[measured] CdInTe2 (tetragonal (β)): hole mass = 0.18 m_e
[measured] InSb (F-43m, zincblende, density-of-states, heavy holes): hole mass = 0.38 m_e
[measured] Mg2Ge: hole mass = 0.31 m_e
[measured] Ge (Fd-3m, diamond, light holes): hole mass = 0.042 m_e